Values from experiment

[experimental] CuCl (nantokite, r41, unclamped): Pockels coefficient = -4.97 pm/V
[experimental] LiTaO3 (r13 = r23): Pockels coefficient = 5.7 pm/V
[experimental] Sr0.75Ba0.25Nb2O6 (tungsten bronze, r13): Pockels coefficient = 50 pm/V
[experimental] ZnS (at 3390 nm, wurtzite, r33, clamped): Pockels coefficient = 1.7 pm/V